Experimental results

Experiments find that Ti (hexagonal, 1073 K) has an elastic constant C13 of 68.8 GPa.

Experiments find that Zr (P63/mmc, α (hcp), adiabatic, 298 K) has an elastic constant C13 of 65.88 GPa.

Experiments find that SiO2 (β-SiO2, 873 K) has an elastic constant C13 of 33 GPa.

Experiment gives Ni80P20 (amorphous, film, electroless film, transversely isotropic, axis 3 = growth direction, 303 K) an elastic constant C13 of 30 GPa.

Experiment gives SiO2 (α-quartz, constant electric field, 298 K) an elastic constant C13 of 12.009 GPa.

Experiment gives CdS (hexagonal, adiabatic, 300 K) an elastic constant C13 of 46.38 GPa.

Experiment gives In (bct, 77 K) an elastic constant C13 of 44.57 GPa.

Experiment gives Si3N4 (ceramic, β, single-crystal constants from X-ray elastic constants via Kröner model, pressureless sintered) an elastic constant C13 of 145 GPa.

Experiment gives Mg1.84Fe0.16SiO4 (olivine, olivine, 92% forsterite, 298 K) an elastic constant C13 of 71.6 GPa.

Experiment gives Mg1.8Fe0.2SiO4 (olivine, isothermal, 298 K) an elastic constant C13 of 71.2 GPa.

Experiment gives ZnO an elastic constant C13 of 105 GPa.

Experiment gives TeO2 (paratellurite) an elastic constant C13 of 23.9 GPa.